composition & method & density [g/cm³] \\
\hline
PbS2O3 (298 K) & experiment & 5.18 \\
FeSbS (gudmundite) & experiment & 6.72 \\
Fe (α bcc, 293 K) & experiment & 7.873 \\
MnTiO3 & experiment & 4.604 \\
CoU2F12(H2O)4 (triclinic) & experiment & 4.56 \\
Sr(Co0.33Sb0.67)O3 (perovskite-type) & experiment & 6.161 \\
CuSO4(H2O)3 (monoclinic) & experiment & 2.66 \\
CoPSe (Pa-3, pyrite-type derivative, high-pressure modification, 298 K) & experiment & 6.29 \\